By experiment, one obtains for Ca2Al2O5(H2O)8 (C2AH8) a density of 1.95 g/cm³.

Measurements on SiO2 (amorphous, film, grown in steam) yield a density of 2.32 g/cm³.